Table 5. Band gap of some solids
Material	Eg (eV)
YNiGe₃	0
yttrium phosphide	1.0